formula	density (measured) [g/cm³]
K (288 K)	0.865
Fe4Mn20P16O66(H2O)27 (landesite)	3.026
Al(IO3)2NO3(H2O)6 (P321)	2.78
Mg (673 K)	1.692
Au (Fm-3m, fcc, 293 K)	19.28
NaMgF3 (neighborite, orthorhombic, 291 K)	3.058
FeSO4(H2O)7 (P21/c, melanterite, 298 K)	1.8972
SiO2 (P42/mnm, rutile, 300 K)	4.2915
FePO4 (Cmcm, ε, metastable high-pressure polymorph)	3.84
CuO (C2/c, tenorite, calculated from unit cell)	6.51
Cs2Sn3Se7 (monoclinic)	3.6
Cu3AsS4 (enargite, 299 K)	4.463